Reported measurements

- Ti (polycrystal, beta, for U, 1173 to 1673 K): diffusion prefactor D0 (measured) 0.00051 cm²/s